Measured properties

BaTiO3 (tetragonal 4mm) | lab-measured | density 6020 kg/m³
ZrH1.85 (298 K) | lab-measured | density 5620 kg/m³
Sr (100 K) | lab-measured | density 2638 kg/m³
Na2SO4(H2O)10 (P21/c, mirabilite) | lab-measured | density 1460 kg/m³
Cu0.787Ni0.213 | lab-measured | density 8770 kg/m³
SiC (ceramic, α (mainly 6H), hot-pressed, Al-based sintering aid) | lab-measured | density 3216 kg/m³
(NH4)2Fe(SO4)2(H2O)6 (monoclinic, 293 K) | lab-measured | density 1864 kg/m³
Cs (100 K) | lab-measured | density 1944 kg/m³